Laboratory data

## Cu (in ultra high vacuum or helium)
Measured results
mean surface energy: 1.75 J/m²

## Au (solid-vapour, near melting point)
Measured results
mean surface energy: 1.4 J/m²

## ZrO2
Measured results
mean surface energy: 0.6 J/m²

## Ag (solid, in vacuo or inert atmosphere, 1023 K)
Measured results
mean surface energy: 1.14 J/m²

## Cu
Measured results
mean surface energy: 1.67 J/m²

## Au (polycrystal)
Measured results
mean surface energy: 1.39 J/m²

## Zn (673 K)
Measured results
mean surface energy: 0.87 J/m²

## Ag (in He or H2, 1173 K)
Measured results
mean surface energy: 1.14 J/m²

## NbC
Measured results
mean surface energy: 2.35 J/m²

## Mg
Measured results
mean surface energy: 0.79 J/m²

## Nb
Measured results
mean surface energy: 2.3 J/m²

## Nb (Im-3m, bcc)
Measured results
mean surface energy: 2.9 J/m²

## Cu (approximate, solid-vapour)
Measured results
mean surface energy: 1.7 J/m²

## Zr (P63/mmc, α (hcp))
Measured results
mean surface energy: 1.9 J/m²

## NaCl
Measured results
mean surface energy: 0.28 J/m²

## Al
Measured results
mean surface energy: 1.12 J/m²

## Au (1123 K)
Measured results
mean surface energy: 1.48 J/m²

## Ta (Im-3m, bcc)
Measured results
mean surface energy: 2.8 J/m²

## Au (average over unspecified orientations, 1273 K)
Measured results
mean surface energy: 1.4 J/m²

## W (crystal-vapor surface)
Measured results
mean surface energy: 2.9 J/m²

## Al2O3 (γ, surface enthalpy)
Measured results
mean surface energy: 1.67 J/m²

## VC (1423 K)
Measured results
mean surface energy: 1.677 J/m²

## Ag (1100 to 1160 K)
Measured results
mean surface energy: 1.205 J/m²

## Ni (solid/vapour, average over faces, 1523 K)
Measured results
mean surface energy: 1.85 J/m²